Tb3Fe5O12 (Ia-3d, garnet) was studied experimentally, and its Curie temperature equals 568 K.
Fe4N (Pm-3m, γ′, antiperovskite) was studied experimentally, and its Curie temperature equals 760 K.
As measured, NiFe2O4 (ferrimagnet) is found to have a Curie temperature of 860 K.
As measured, LaBaMn2O6 (A-site ordered perovskite, tetragonal) is found to have a Curie temperature of 330 K.
As measured, Tb6Mn23H23 (approximate) is found to have a Curie temperature of 220 K.
As measured, Fe68.5Ni31.5 (fcc) is found to have a Curie temperature of 369 K.
As measured, Sr1.85Ce0.15FeMoO6 (I4/m, polycrystal, tetragonal double perovskite) is found to have a Curie temperature of 422 K.
CoSe0.1S1.9 (approximate) was studied experimentally, and its Curie temperature equals 90 K.
As measured, Gd is found to have a Curie temperature of 297 K.
As measured, Sr2FeMoO6 is found to have a Curie temperature of 422 K.
Tm (ferromagnetic to antiferromagnetic transition) was studied experimentally, and its Curie temperature equals 32 K.
La0.94Bi0.06MnO3 (orthorhombic perovskite) was studied experimentally, and its Curie temperature equals 209 K.
Fe65Al30Ga5 (Pm-3m, B2, magnetic ordering temperature, order type ambiguous) was studied experimentally, and its Curie temperature equals 400 K.
LiCo0.5Mn1.5O4 was studied experimentally, and its Curie temperature equals 50 K.
As measured, Ni3Mn (Pm-3m, ordered L12) is found to have a Curie temperature of 728 K.
As measured, La0.5Sr0.5Mn0.95Cr0.05O3 is found to have a Curie temperature of 319 K.
Co2ZrAl (Fm-3m, polycrystal, L21 Heusler) was studied experimentally, and its Curie temperature equals 194 K.
As measured, PbFe12O19 (P63/mmc, hexagonal M ferrite) is found to have a Curie temperature of 724 K.
As measured, CuMg0.5Mn1.5O4 (Fd-3m, spinel) is found to have a Curie temperature of 57 K.
TmCuSi was studied experimentally, and its Curie temperature equals 9 K.
As measured, Mn11Ge8 (film) is found to have a Curie temperature of 270 K.
Fe0.5Ni0.5 was studied experimentally, and its Curie temperature equals 803 K.
Fe2GaO4 (spinel) was studied experimentally, and its Curie temperature equals 473 K.
As measured, Gd4Sb3 is found to have a Curie temperature of 260 K.
As measured, Gd2CrSbO7 is found to have a Curie temperature of 12 K.
As measured, NdFe4As12 (filled skutterudite) is found to have a Curie temperature of 14.6 K.
As measured, Gd5Ge2Si1.54Sn0.46 (first-order magnetostructural transition) is found to have a Curie temperature of 218.4 K.
As measured, ErTiO3 (polycrystal) is found to have a Curie temperature of 39 K.
As measured, Y2.52Gd0.44La0.04Ga0.99Fe4.01O12 (film, garnet) is found to have a Curie temperature of 399 K.
As measured, Mn0.98Cr0.02CoGe (polycrystal, annealed melt-spun ribbon, first-order magnetostructural transition, 16 K hysteresis, 0.1 T) is found to have a Curie temperature of 321 K.
HoMn6Sn6 was studied experimentally, and its Curie temperature equals 376 K.
As measured, Gd5Si2Ge2 (monoclinic, lower of two magnetic ordering temperatures, first-order transition) is found to have a Curie temperature of 276 K.